CuPbAsS3 (seligmannite) by measurement -> unit cell c = 7.56 Å